Laboratory data

compound & method & melting point [°C] \\
\hline
AgAsSe2 & experiment & 390 \\
ZnI2 (hexagonal) & experiment & 446 \\
NOHSO4 (orthorhombic) & experiment & 73 \\
Cu3BiS3 (incongruent) & experiment & 527 \\
Ag3SbS3 & experiment & 486 \\
NaClO(H2O)5 & experiment & 24.5 \\
NaBO2 & experiment & 965 \\
Ge (Fd-3m, diamond) & experiment & 938.4 \\
CdTeO3 (monoclinic) & experiment & 695 \\
CsMnCl3 & experiment & 616 \\
CsBi3Cl10 & experiment & 198 \\
Ni3Sn (Fm-3m, HT, BiF3 type, congruent) & experiment & 1189 \\
P2O5 (stable form) & experiment & 569 \\
SiO2 (Ibam, fibrous orthorhombic) & experiment & 1420 \\
FeCl3 (hexagonal) & experiment & 306 \\
Ir (fcc) & experiment & 2457 \\
ThO2 (face-centered cubic) & experiment & 3370 \\
K2TiCl6 (above 1 atm decomposition temperature) & experiment & 695 \\
RbCdF3 & experiment & 1018 \\
BeCl2 & experiment & 404 \\
Au0.525Cd0.475 (Pm-3m, B2) & experiment & 625 \\
CaI2 (hexagonal) & experiment & 784 \\
UCo2 (congruent, read from phase diagram) & experiment & 1170 \\
Al2(SO4)3(H2O)16 (possibly congruent) & experiment & 112 \\